Reported measurements

Experiment gives Ba2SiO4 (298 K) a formation enthalpy of -549.03 kcal/mol.
Experiments find that KH2AsO4 (298 K) has a formation enthalpy of -271.5 kcal/mol.
Experiments find that H3BO3 (291 K) has a formation enthalpy of -251.6 kcal/mol.
Experiment gives NH4Br (solid) a formation enthalpy of -66.4 kcal/mol.
Experiments find that BaO (298 K) has a formation enthalpy of -132.3 kcal/mol.
Experiment gives CoSO4(H2O)6 (298 K) a formation enthalpy of -641.4 kcal/mol.
Experiments find that NaO2 (298 K) has a formation enthalpy of -62.3 kcal/mol.
Experiments find that Zn(OH)2 (ε (rhombic), 298 K) has a formation enthalpy of -153.5 kcal/mol.